Values from experiment

By experiment, one obtains for CdTe (F-43m, zincblende, 0 K) a band gap of 1.61 eV.

By experiment, one obtains for GaAs (F-43m, zincblende, direct, 4 K) a band gap of 1.52 eV.

Measurements on ZnSe (bulk) yield a band gap of 2.7 eV.

Measurements on GaN (P63mc, wurtzite, bulk region away from stacking fault, parabolic fit of loss function 7-13 eV, uncertainty 0.3 eV, EELS) yield a band gap of 3.4 eV.

Measurements on PbSe (rock salt, direct, 300 K) yield a band gap of 0.29 eV.

Measurements on Sn3N4 (Fd-3m, γ, spinel) yield a band gap of 1.55 eV.

Measurements on Kr (solid, from Wannier series limit, n=2 and 3 lines, optical exciton series) yield a band gap of 11.7 eV.

Measurements on HgS (hexagonal, 300 K) yield a band gap of 2.0 eV.